BeAl2O4 (at 589 nm, chrysoberyl, alexandrite variety, trace Cr, least principal value) by measurement -> refractive index 1.7
Al2O3 (film, at 550 nm) by measurement -> refractive index 1.6